Experimental results

By experiment, one obtains for N2 (solid, isotope 15N) a melting point of -211 °C.

Measurements on Ag (99.95% purity or better, approximate value) yield a melting point of 961 °C.

Measurements on RbCoCl3 yield a melting point of 485 °C.

By experiment, one obtains for AlCl3 (under 1700 mm Hg pressure) a melting point of 193 °C.

Measurements on Te yield a melting point of 447 °C.

Measurements on Al2O3 (ceramic) yield a melting point of 2020 °C.

By experiment, one obtains for MoO3 (sublimation begins) a melting point of 795 °C.

By experiment, one obtains for ThO2 (99.99% pure sample) a melting point of 3300 °C.

By experiment, one obtains for NaAlSi3O8 (feldspar, congruent) a melting point of 1120 °C.

By experiment, one obtains for ZrC (rocksalt (B1), approximate) a melting point of 3530 °C.

By experiment, one obtains for Bi (metallic, trigonal) a melting point of 268 °C.

By experiment, one obtains for ZrC (fcc) a melting point of 3470 °C.